Values from experiment

composition & method & density [g/cm³] \\
\hline
FeSi & experiment & 6.162 \\
Na3MgB5O10 (Pbca, calculated from X-ray cell) & experiment & 2.332 \\
Pb5Sb8S17 (plagionite) & experiment & 5.56 \\
Cr5Al8 & experiment & 4.261 \\
Hg2Cl2 (I4/mmm, calomel) & experiment & 7.15 \\
HfO2 (Fm-3m, fluorite, high-temperature phase) & experiment & 10.3 \\
Mn (293 K) & experiment & 7.4 \\
PH3 (X-ray density, 138 K) & experiment & 0.896 \\
SrAl2SiO3N2 (orthorhombic, calculated from lattice parameters) & experiment & 3.701 \\
Cd (distorted hcp) & experiment & 8.64 \\
Al2Si2O5(OH)4 (dickite) & experiment & 2.59 \\
Cu2CdSnSe4 (tetragonal, calculated from X-ray cell) & experiment & 5.78 \\
NaHCa2Si3O9 (P-1, pectolite) & experiment & 2.9 \\
Ca2MnAl2(SiO4)(Si2O7)O(OH) (P21/m, piemontite) & experiment & 3.4 \\
Fe (291 K) & experiment & 7.875 \\
Ba0.8Sr0.2TiO3 (powder, cubic, X-ray density) & experiment & 5.92 \\